[lab-measured] TlAsS2 (P21/c, at 400 nm, lorandite, R1, minimum of anisotropic pair): reflectance = 29 %
[lab-measured] FeS2 (Pa-3, pyrite, visible light): reflectance = 53 %
[lab-measured] Ag3SbS3 (at 700 nm, pyrargyrite, minimum): reflectance = 23 %
[lab-measured] Mo (at 193 nm): reflectance = 64 %
[lab-measured] Hg3(CO3)(OH)(H2O)2 (Pbca, at 580 nm, peterbaylissite, R2, higher-reflectance polarisation): reflectance = 12 %
[lab-measured] Ni (at 500 nm): reflectance = 61 %
[lab-measured] Ag2AsS2 (P2/c, at 580 nm, dervillite, average of R1 and R2): reflectance = 22 %
[lab-measured] IrSbS (at 586 nm, tolovkite): reflectance = 43 %
[lab-measured] Au (film, at 600 nm): reflectance = 92 %
[lab-measured] AgFe2S3 (Pmmn, at 400 nm, argentopyrite, R2, higher reflectance of anisotropic section): reflectance = 29 %
[lab-measured] Cu2FeSnS4 (at 600 nm, stannite, minimum): reflectance = 29 %
[lab-measured] FeAsS (at 540 nm, arsenopyrite, R1 orientation): reflectance = 50 %
[lab-measured] Ce (at 578 nm): reflectance = 50 %
[lab-measured] Al (film, at 900 nm): reflectance = 89 %
[lab-measured] Ir (at 582 nm, cubic, natural mineral grain): reflectance = 81 %
[lab-measured] PbFe4O7 (P312, at 546 nm, plumboferrite, higher of two polarisations): reflectance = 25 %